Measured properties

BaNi0.33Nb0.67O3 (perovskite, cubic or pseudocubic cell) by measurement -> unit cell a = 4.065 Å
Al2(OH)3PO4 (augelite) by measurement -> unit cell a = 13.12 Å, b = 7.99 Å, c = 5.07 Å
Mg9Si4O16F2 (clinohumite) by measurement -> unit cell a = 13.68 Å, b = 4.75 Å, c = 10.27 Å
Mn0.15Zn0.85Fe2O4 (Fd-3m, powder, spinel, nanocrystalline, nominal composition, secondary Fe2O3 phase present) by measurement -> unit cell a = 8.428 Å
Mg2SiO4 (wadsleyite (β), hydrous, 1.65 wt% H2O) by measurement -> unit cell a = 5.679 Å, b = 11.548 Å, c = 8.25 Å
KAlSi2O6 (low-temperature leucite, 293 K) by measurement -> unit cell c = 13.65 Å
ZnSiAs2 (I-42d, chalcopyrite, 298 K) by measurement -> unit cell a = 5.606 Å, c = 10.886 Å
GaSb (cubic) by measurement -> unit cell a = 6.09 Å
ZrSi2 (ZrSi2 type) by measurement -> unit cell a = 3.73 Å, b = 14.64 Å, c = 3.68 Å
Rb2ZnCl4 (orthorhombic, average cell, neglecting structure modulation, 298 K) by measurement -> unit cell a = 7.282 Å, b = 12.726 Å, c = 9.257 Å
Y3TaO7 (pyrochlore-type cell, probably defect fluorite structure) by measurement -> unit cell a = 10.49 Å
Hg (β, tetragonal, 77 K) by measurement -> unit cell a = 3.995 Å, c = 2.825 Å